Measured properties

CdS (P63mc, wurtzite, directional average) by measurement -> electronic permittivity 5.2
KF by measurement -> electronic permittivity 1.85
PbS (Fm-3m, rock-salt) by measurement -> electronic permittivity 18.4
LiCl (Fm-3m, NaCl type) by measurement -> electronic permittivity 2.7
Al2O3 by measurement -> electronic permittivity 3.05
BeO (P63mc, wurtzite, in the basal plane) by measurement -> electronic permittivity 2.95
RbBr (low temperature) by measurement -> electronic permittivity 2.36
InAs (300 K) by measurement -> electronic permittivity 12.3